As measured, ZnS (for Cu, 743 to 1023 K) is found to have a diffusion prefactor D0 of 0.0026 cm²/s.
(Ti0.5Nb0.5)2AlC (Ti-Nb interdiffusion coefficient at Matano interface composition, for Ti-Nb, 1723 to 1873 K) was studied experimentally, and its diffusion prefactor D0 equals 1.2e+08 cm²/s.
As measured, Ge (electronically intrinsic, for Ga, 848 to 1183 K) is found to have a diffusion prefactor D0 of 80 cm²/s.
Fe0.9Ni0.1 (γ, chemical interdiffusion, for Ni, 1273 to 1563 K) was studied experimentally, and its diffusion prefactor D0 equals 5.3 cm²/s.
Zr (β, for H, 1143 to 1373 K) was studied experimentally, and its diffusion prefactor D0 equals 0.0074 cm²/s.
Au (for Au) was studied experimentally, and its diffusion prefactor D0 equals 0.12 cm²/s.
Ag2SO4 (α, for Ag, 703 to 973 K) was studied experimentally, and its diffusion prefactor D0 equals 2.4 cm²/s.
As measured, Si (interstitial Cr, for Cr, 300 to 673 K) is found to have a diffusion prefactor D0 of 0.00068 cm²/s.
As measured, Pd (fcc, for Pd, 1323 to 1773 K) is found to have a diffusion prefactor D0 of 0.2 cm²/s.
WC0.98 (for W, 2403 to 2573 K) was studied experimentally, and its diffusion prefactor D0 equals 7.3 cm²/s.
Ti (β, low-temperature term of two-exponential fit, for Ti, 1173 to 1813 K) was studied experimentally, and its diffusion prefactor D0 equals 0.00036 cm²/s.
Fe (Fm-3m, γ, for Cu, 1558 to 1641 K) was studied experimentally, and its diffusion prefactor D0 equals 2.9 cm²/s.
Mo0.2U0.8 (γ, interdiffusion, for Mo, 1123 to 1323 K) was studied experimentally, and its diffusion prefactor D0 equals 0.003 cm²/s.
CsI (for Na, 641 to 866 K) was studied experimentally, and its diffusion prefactor D0 equals 78 cm²/s.
Ti (beta, first of two exponential terms, for Mn, 1203 to 1923 K) was studied experimentally, and its diffusion prefactor D0 equals 0.0061 cm²/s.
As measured, KCl (for Tl, 730 to 1000 K) is found to have a diffusion prefactor D0 of 0.0013 cm²/s.
As measured, PbS (1e+18 carriers per cm³, p-type, for Ni) is found to have a diffusion prefactor D0 of 18 cm²/s.
Nb (for N, 623 to 1873 K) was studied experimentally, and its diffusion prefactor D0 equals 0.063 cm²/s.
Ni (Fm-3m, fcc, for Ni) was studied experimentally, and its diffusion prefactor D0 equals 2.3 cm²/s.
As measured, WC (for C, 2273 to 2673 K) is found to have a diffusion prefactor D0 of 1.9e-06 cm²/s.
As measured, Zr0.90Mo0.10 (polycrystal, for Zr, 1473 to 1773 K) is found to have a diffusion prefactor D0 of 0.066 cm²/s.
U (polycrystal, γ, for Cr, 1070 to 1310 K) was studied experimentally, and its diffusion prefactor D0 equals 0.0054 cm²/s.
Cu (for Cu) was studied experimentally, and its diffusion prefactor D0 equals 0.16 cm²/s.
As measured, Zr (P63/mmc, α, below 873 K, for Co, in the basal plane) is found to have a diffusion prefactor D0 of 1200 cm²/s.